Experiments find that Pt0.552Rh0.448 (30 wt% Rh, 1073 K) has a shear modulus of 82.7 GPa.
Experiments find that Ti (α cph) has a shear modulus of 43 GPa.
Experiments find that Ni (293 K) has a shear modulus of 75.8 GPa.
Experiments find that Ni (polycrystal, nanocrystalline electrodeposit, grain size 96 nm) has a shear modulus of 89.52 GPa.